Values from experiment

Task: give the experimental result for ZnO (approximate maximum over temperature, 80 K).
Answer: electron mobility 2000 cm²/(V s)

Q: What electron mobility has been measured for GaAs (film, 6.6e+13 carriers per cm³, n-type epitaxial layer, 20.8 um thick, compensated, 300 K)?
A: 7800 cm²/(V s).

Q: What electron mobility has been measured for Mg2Si (Fm-3m, antifluorite, 300 K)?
A: 405 cm²/(V s).

Task: give the experimental result for GaAs (1.6e+17 carriers per cm³, n-type, Cr-doped, neutron transmutation doped, annealed 800 C, Hall, 300 K).
Answer: electron mobility 2970 cm²/(V s)

Q: What electron mobility has been measured for SnO2 (film, best degenerate n-type polycrystalline TCO film, electron density above 1e20 cm-3)?
A: 15 cm²/(V s).

Q: What electron mobility has been measured for GaAs (film, 3.2e+15 carriers per cm³, n-type epitaxial layer, 3 kG, carrier density at 300 K, Hall, 77 K)?
A: 38000 cm²/(V s).

Q: What electron mobility has been measured for Si (lattice mobility)?
A: 1500 cm²/(V s).

Q: What electron mobility has been measured for AlP (F-43m, zincblende, low doping, about 1e15 cm-3, 298 K)?
A: 60 cm²/(V s).

Task: give the experimental result for Ge (n-type, 11.5 ohm cm, Hall factor 3pi/8, Hall, 298 K).
Answer: electron mobility 3170 cm²/(V s)

Task: give the experimental result for ZnO (film, 1.5e+19 carriers per cm³, n-type, Li-implanted at 50 keV, annealed at 650 °C, Hall, 298 K).
Answer: electron mobility 21 cm²/(V s)

Q: What electron mobility has been measured for ZnO (film, 7.6e+19 carriers per cm³, Ga-doped, N-implanted 1e15 cm-2, annealed in O2 at 550 C, Hall, 298 K)?
A: 23 cm²/(V s).

Task: give the experimental result for GaAs (1.7e+17 carriers per cm³, n-type, irradiated 12 h, annealed, Hall, 298 K).
Answer: electron mobility 4650 cm²/(V s)

Task: give the experimental result for Si (lattice mobility, 300 K).
Answer: electron mobility 1350 cm²/(V s)

Task: give the experimental result for ZnO (P63mc, film, 5.4e+19 carriers per cm³, wurtzite, Al-doped).
Answer: electron mobility 27.8 cm²/(V s)

Q: What electron mobility has been measured for AlN?
A: 426 cm²/(V s).

Q: What electron mobility has been measured for GaP0.8As0.2 (5.5e+18 carriers per cm³, Te doped, 300 K)?
A: 70 cm²/(V s).

Q: What electron mobility has been measured for Bi2S2.91Cl0.09 (Pnma, polycrystal, 2.2e+19 carriers per cm³, orthorhombic Bi2S3 type, n-type, Cl-doped, textured, perpendicular to pressing direction, 298 K)?
A: 36.3 cm²/(V s).

Q: What electron mobility has been measured for Te (trigonal, approximate)?
A: 1170 cm²/(V s).

Q: What electron mobility has been measured for InSb (film, epilayer on lattice-mismatched semi-insulating GaAs, 298 K)?
A: 60000 cm²/(V s).

Q: What electron mobility has been measured for InSb (F-43m, 1e+19 carriers per cm³, zincblende, approximate, doping about 1e19 cm-3, 300 K)?
A: 10000 cm²/(V s).

Task: give the experimental result for GaN (film, n-type, Si-doped, donor density 1e18 cm-3, Hall, 300 K).
Answer: electron mobility 329 cm²/(V s)

Task: give the experimental result for GaAs (film, 3.4e+14 carriers per cm³, n-type epitaxial layer, Hall, 300 K).
Answer: electron mobility 6700 cm²/(V s)

Task: give the experimental result for Si (film, n-type epitaxial film, 6 ohm cm, Hall, 298 K).
Answer: electron mobility 1500 cm²/(V s)

Task: give the experimental result for InP (1.4e+15 carriers per cm³, n-type, Fe-doped, partly compensated, LEC-grown, Hall, 300 K).
Answer: electron mobility 4265 cm²/(V s)